Experimental results

composition & method & core-level binding energy [eV] \\
\hline
CuCl (film, γ, Cu 2p3/2, Ar-sputtered, 500 ALD cycles, for Cu) & experiment & 932.8 \\